Q: What ferroelectric Curie temperature has been measured for AgNa(NO2)2?
A: 38 °C.

Q: What ferroelectric Curie temperature has been measured for Na0.5K0.5NbO3 (ceramic, hot-pressed)?
A: 420 °C.

Task: give the experimental result for KTiOAsO4 (Pna21).
Answer: ferroelectric Curie temperature 880 °C

Task: give the experimental result for BaTiO3 (ceramic, on heating, approximate).
Answer: ferroelectric Curie temperature 140 °C

Q: What ferroelectric Curie temperature has been measured for Dy2(MoO4)3?
A: 145 °C.

Q: What ferroelectric Curie temperature has been measured for BaTiO3 (tetragonal, approximate, tetragonal to cubic transition)?
A: 120 °C.

Task: give the experimental result for K0.5Na0.5NbO3 (ceramic, perovskite, undoped, tetragonal-cubic transition).
Answer: ferroelectric Curie temperature 400 °C

Q: What ferroelectric Curie temperature has been measured for Bi4Ti3O12 (ceramic, W-doped)?
A: 637 °C.

Task: give the experimental result for CaBi4Ti3.95Nb0.05O15 (with 0.2 wt% MnO2 added).
Answer: ferroelectric Curie temperature 790 °C

Task: give the experimental result for Bi4Ti3O12 (ceramic, Aurivillius).
Answer: ferroelectric Curie temperature 675 °C

Q: What ferroelectric Curie temperature has been measured for SrBi4Ti4O15 (Aurivillius, literature value)?
A: 550 °C.

Q: What ferroelectric Curie temperature has been measured for BaTiO3 (loss of piezoelectric properties)?
A: 120 °C.

Q: What ferroelectric Curie temperature has been measured for BaTiO3 (powder, doped with 0.1 mol% Cd2+)?
A: 105 °C.

Task: give the experimental result for KSr5TiNb9O30 (tungsten-bronze type, ferroelectricity marked uncertain).
Answer: ferroelectric Curie temperature 118 °C

Q: What ferroelectric Curie temperature has been measured for BaTiO3 (approximate; cubic m3m to tetragonal 4mm, bulk)?
A: 120 °C.

Q: What ferroelectric Curie temperature has been measured for Pb(Zr0.51Ti0.49)O3 (ceramic, sol-gel)?
A: 400 °C.

Task: give the experimental result for Pb(In0.08Mg0.17Nb0.42Ti0.33)O3.
Answer: ferroelectric Curie temperature 181 °C

Task: give the experimental result for BaTiO3 (perovskite).
Answer: ferroelectric Curie temperature 120 °C

Q: What ferroelectric Curie temperature has been measured for PbZr0.52Ti0.48O3 (perovskite, cubic to tetragonal on cooling)?
A: 387 °C.

Q: What ferroelectric Curie temperature has been measured for NH4HSO4 (lower Curie point; non-ferroelectric below it)?
A: -119 °C.

Q: What ferroelectric Curie temperature has been measured for Ba0.25Sr0.75Nb2O6 (approximate, relaxor with broad peak)?
A: 60 °C.

Q: What ferroelectric Curie temperature has been measured for Ba0.98Ca0.02Ti0.96Sn0.04O3 (ceramic, [001]-textured ceramic)?
A: 90 °C.

Task: give the experimental result for (Pb(Co0.3333Nb0.6667)O3)0.62(PbTiO3)0.38 (perovskite, approximate value, at morphotropic phase boundary composition).
Answer: ferroelectric Curie temperature 250 °C

Q: What ferroelectric Curie temperature has been measured for La2Ti2O7 (layered perovskite)?
A: 1500 °C.